Reported measurements

| formula | core-level binding energy [eV], measured |
|---|---|
| Cr2O3 (Cr 2p3/2, for Cr) | 576.9 |
| In (3p1/2, for In) | 703.2 |
| KBr (3d, for Br) | 70 |
| MnO (2p3/2, for Mn) | 641.6 |
| CaSiO3 (pseudowollastonite, 2p, for Si) | 102.16 |
| Mg2SiO4 (O 1s, non-bridging oxygen, orthosilicate composition, for O) | 530.9 |
| I (4s, for I) | 186 |
| Nd (4d3/2, for Nd) | 120.5 |
| CuCl2 (2p, for Cu) | 934.4 |
| KCl (3p, relative to vacuum, charging corrected, for K) | 21.4 |
| Tc (4p3/2, for Tc) | 39 |
| Ba0.9Sr0.1TiO3 (film, 3d5/2, C 1s at 284.8 eV, nominal composition, nanorod coating with minor TiO2, for Sr) | 132.6 |
| KI (4p, for I) | 123 |
| AlF1.9(OH)1.1(H2O) (powder, 1s, main component, charge reference C 1s 285 eV, for F) | 687.1 |
| Sc (2s, for Sc) | 498 |
| LiF (film, 1s, component of mixed surface layer on Li, LiFSI electrolyte, for Li) | 56.1 |
| Ho (3d5/2, for Ho) | 1351 |
| SiO2 (amorphous, film, O 1s, thermal oxide under thin Ca layer, after 180 C anneal, for O) | 533.1 |
| K4GeMo12O40 (O 1s, relative to C 1s = 285.0 eV, for O) | 531.04 |
| MoS2 (molybdenite, 3d5/2, nanosheets, for Mo) | 228.8 |
| B (powder, 1s, C 1s at 284 eV, for B) | 186.8 |
| Ga2O3 (O 1s, charge referenced to adventitious C 1s at 284.6 eV, for O) | 530.6 |
| Ga2O3 (film, β, 1s, for O) | 529.98 |
| Cu (2p3/2, spectrometer calibration line, for Cu) | 932.4 |